Experimental results

Experiments find that TmP5O14 (monoclinic II) has a monoclinic angle β of 91.25 °. Experiments find that Li2FeSiO4 (P21/n) has a monoclinic angle β of 99.3 °. Experiment gives Na2Fe2Al10(PO4)8(OH)12(H2O)4 (burangaite) a monoclinic angle β of 110.9 °. Experiments find that RbAsSe3(H2O)0.5 has a monoclinic angle β of 118.68 °. Experiments find that KAl2(Si3Al)O10(OH)2 (muscovite) has a monoclinic angle β of 95.5 °. Experiments find that Pb(UO2)(TeO3)2 (moctezumite) has a monoclinic angle β of 93.62 °. Experiments find that Ba(N3)2 (monoclinic, 298 K) has a monoclinic angle β of 99.75 °. Experiment gives (PbSe)1.14(NbSe2)2 (powder, monoclinic misfit layer, NbSe2 sublattice) a monoclinic angle β of 93.09 °.